{"formula": "SbCl3 (298 K)", "source": "experimental", "formation enthalpy [kJ/mol]": -382.27}
{"formula": "CrN (Fm-3m, NaCl type)", "source": "experimental", "formation enthalpy [kJ/mol]": -118.1}
{"formula": "PtS2", "source": "experimental", "formation enthalpy [kJ/mol]": -108.8}
{"formula": "Na2SO3 (298 K)", "source": "experimental", "formation enthalpy [kJ/mol]": -1090}
{"formula": "CaH2 (Pnma, 298.15 K)", "source": "experimental", "formation enthalpy [kJ/mol]": -177}
{"formula": "MgO", "source": "experimental", "formation enthalpy [kJ/mol]": -598.9}
{"formula": "FePO4(H2O)2 (strengite, orthorhombic, 298 K)", "source": "experimental", "formation enthalpy [kJ/mol]": -1889}
{"formula": "CaMg(CO3)2 (R-3, dolomite, assessed for consistency with phase equilibria, 298 K)", "source": "experimental", "formation enthalpy [kJ/mol]": -2325.2}
{"formula": "ZnSO4(H2O) (monoclinic, 298 K)", "source": "experimental", "formation enthalpy [kJ/mol]": -1301.5}
{"formula": "FeS (troilite, 298.15 K)", "source": "experimental", "formation enthalpy [kJ/mol]": -100}
{"formula": "CaSO4(H2O)0.5 (298 K)", "source": "experimental", "formation enthalpy [kJ/mol]": -1574.7}
{"formula": "B4C (298 K)", "source": "experimental", "formation enthalpy [kJ/mol]": -71.58}